Experimental results

Researchers measured GaN and found that its Knoop hardness is 10 GPa.